{"formula": "K2H2P2O6(H2O)3 (at 589 nm, least principal value, 298 K)", "source": "experimental", "refractive index": 1.4768}